According to lab measurements, Dy2O3 (for O, 1363 to 1503 K) has an activation energy of diffusion of 1.14 eV.
In the laboratory, Ag (dilute tracer, for Cu) shows an activation energy of diffusion of 2 eV.
In the laboratory, GaAs (for Se, 700 to 1250 K) shows an activation energy of diffusion of 4.16 eV.
In the laboratory, KCl (Fm-3m, NaCl type, for K, 863 to 1013 K) shows an activation energy of diffusion of 2.15 eV.
In the laboratory, LiNbO3 (for H) shows an activation energy of diffusion of 1.23 eV.
In the laboratory, SiO2 (amorphous, Type I vitreous silica, for Na, 523 to 873 K) shows an activation energy of diffusion of 1.12 eV.
In the laboratory, LiGa (for Li) shows an activation energy of diffusion of 0.11 eV.
According to lab measurements, InAs (for Cd, 873 to 1173 K) has an activation energy of diffusion of 1.17 eV.
In the laboratory, GaP (F-43m, zinc blende, diffusion from gaseous phase, for Zn, 973 to 1573 K) shows an activation energy of diffusion of 2.1 eV.
According to lab measurements, NiAl2O4 (Fd-3m, spinel, 65Ni tracer, for Ni) has an activation energy of diffusion of 2.39 eV.
According to lab measurements, Ti0.794Mn0.206 (β (bcc), tracer diffusion, straight-line Arrhenius fit, for Ti) has an activation energy of diffusion of 2.16 eV.
According to lab measurements, Si (amorphous, film, self-diffusion, amorphised by ion implantation, for Si) has an activation energy of diffusion of 2.7 eV.
According to lab measurements, Fe (Fm-3m, fcc, for C) has an activation energy of diffusion of 1.4287 eV.
In the laboratory, CdTe (for O, 923 to 1173 K) shows an activation energy of diffusion of 0.29 eV.
According to lab measurements, Si (neutral defect term only, for Sb) has an activation energy of diffusion of 3.65 eV.
In the laboratory, NaCl (for Cu) shows an activation energy of diffusion of 1.0858 eV.
In the laboratory, Ni (dilute solute, chemical diffusion, for Ti) shows an activation energy of diffusion of 2.6429 eV.
In the laboratory, Si (positive vacancy component, for B) shows an activation energy of diffusion of 3.46 eV.
In the laboratory, Au (chemical diffusion from 8.77 at.% Ag alloy, for Ag, 1079 to 1290 K) shows an activation energy of diffusion of 1.6045 eV.
In the laboratory, AgBr (for Ag) shows an activation energy of diffusion of 0.82392 eV.
According to lab measurements, InSb (for F) has an activation energy of diffusion of 1 eV.
In the laboratory, Ge (diamond, intrinsic, for Ge, 808 to 1177 K) shows an activation energy of diffusion of 3.09 eV.
According to lab measurements, GaSb (for Sb, 923 to 973 K) has an activation energy of diffusion of 3.44 eV.
According to lab measurements, NbH0.9 (β, for H, 243 to 393 K) has an activation energy of diffusion of 0.24 eV.